Bandgap
- HgEuGeSe4: 1.97 eV
- Pb2Ge(SeO3)4: 4.1 eV
- RhSe3: 0.7 eV
- lithium selenoindate (LiInSe2): 2.86 eV
- lanthanum sesquiselenide: 2.3 eV
- dicalcium silicide (Ca2Si): 0.9 eV